MgO (73 K) | lab-measured | linear thermal expansion coefficient 0.8 10⁻⁶/K
LaNbO4 (I41/a, scheelite, Mg-doped, 763 to 1273 K) | lab-measured | linear thermal expansion coefficient 8 10⁻⁶/K
ZrSiO4 (zircon, along a, 298 K) | lab-measured | linear thermal expansion coefficient 1.95 10⁻⁶/K
Be (polycrystal, grade I-70H) | lab-measured | linear thermal expansion coefficient 11.3 10⁻⁶/K
Cr2AlC (polycrystal, 211 MAX phase) | lab-measured | linear thermal expansion coefficient 13 10⁻⁶/K
BaPrCo1.8Sc0.2O6 (double perovskite, oxygen-deficient (O6-delta), low-temperature range, 303 to 573 K) | lab-measured | linear thermal expansion coefficient 15.8 10⁻⁶/K
U (α, along b, 150 K) | lab-measured | linear thermal expansion coefficient 1.3 10⁻⁶/K
Cu (oxygen-free, 99.95% Cu, 298 to 673 K) | lab-measured | linear thermal expansion coefficient 18.1 10⁻⁶/K
Al2TiO5 (pseudobrookite, Bbmm setting, along c) | lab-measured | linear thermal expansion coefficient -2.7 10⁻⁶/K
Cu0.92Sn0.08 (293 K) | lab-measured | linear thermal expansion coefficient 19.31 10⁻⁶/K
Cu (commercial purity) | lab-measured | linear thermal expansion coefficient 16.7 10⁻⁶/K
Mg (polycrystal, 293 to 773 K) | lab-measured | linear thermal expansion coefficient 29.8 10⁻⁶/K